As measured, Mo (mean, mostly over 0-100 C) is found to have a linear thermal expansion coefficient of 5.1 10⁻⁶/K.
As measured, Fe (Im-3m, α, 273 to 373 K) is found to have a linear thermal expansion coefficient of 11.5 10⁻⁶/K.
NaIO4 (I41/a, powder, scheelite, in the basal plane, 303 K) was studied experimentally, and its linear thermal expansion coefficient equals 38.17 10⁻⁶/K.
As measured, SiO2 (amorphous, fused silica, Corning 7940, 273 to 473 K) is found to have a linear thermal expansion coefficient of 0.57 10⁻⁶/K.
As measured, Pu (β, along perpendicular to (101), 366 to 463 K) is found to have a linear thermal expansion coefficient of 18 10⁻⁶/K.
As measured, CuBr (F-43m, sphalerite, 300 K) is found to have a linear thermal expansion coefficient of 15.4 10⁻⁶/K.
CaAl4O7 (ceramic, mean coefficient up to the stated temperature, 773 K) was studied experimentally, and its linear thermal expansion coefficient equals 3.2 10⁻⁶/K.
As measured, TaSi2 (hexagonal) is found to have a linear thermal expansion coefficient of 9.54 10⁻⁶/K.
As measured, TiO2 (average over axes, (2a+c)/3, 299 to 513 K) is found to have a linear thermal expansion coefficient of 8.53 10⁻⁶/K.
As measured, SiO2 (low quartz, mean over 0-1000 C, starting from low quartz, 273 to 1273 K) is found to have a linear thermal expansion coefficient of 12.3 10⁻⁶/K.
As measured, Sn (β, along c, 293 K) is found to have a linear thermal expansion coefficient of 30.5 10⁻⁶/K.
Pt (film, out-of-plane, film on Si substrate, under in-plane compressive stress, along [111]) was studied experimentally, and its linear thermal expansion coefficient equals 12 10⁻⁶/K.
Sn (298 K) was studied experimentally, and its linear thermal expansion coefficient equals 25 10⁻⁶/K.
Pu (Fm-3m, δ (fcc), 593 to 713 K) was studied experimentally, and its linear thermal expansion coefficient equals -8.6 10⁻⁶/K.
As measured, Bi2Sr2CaCu2O8 (Bi2212, in the basal plane, 293 K) is found to have a linear thermal expansion coefficient of 8.3 10⁻⁶/K.
As measured, HfB2 (mean coefficient) is found to have a linear thermal expansion coefficient of 6.6 10⁻⁶/K.
Sm2Zr2O7 (Fd-3m, pyrochlore, mean value, 293 to 1273 K) was studied experimentally, and its linear thermal expansion coefficient equals 10.8 10⁻⁶/K.
BaCe0.8Sm0.2O3 was studied experimentally, and its linear thermal expansion coefficient equals 10.3 10⁻⁶/K.
CaTi2ZrO7 was studied experimentally, and its linear thermal expansion coefficient equals 9.04 10⁻⁶/K.
NaCl (6 K) was studied experimentally, and its linear thermal expansion coefficient equals 0.012 10⁻⁶/K.
Ti0.389Zr0.611 (well-annealed alloy, provisional value, 800 K) was studied experimentally, and its linear thermal expansion coefficient equals 7.7 10⁻⁶/K.
TiO2 (tetragonal, in the basal plane, 293 to 1073 K) was studied experimentally, and its linear thermal expansion coefficient equals 8.1 10⁻⁶/K.
As measured, Al2O3 (R-3c, corundum, mean coefficient) is found to have a linear thermal expansion coefficient of 8.8 10⁻⁶/K.
As measured, SiO2 (amorphous, vitreous, 600 K) is found to have a linear thermal expansion coefficient of 0.55 10⁻⁶/K.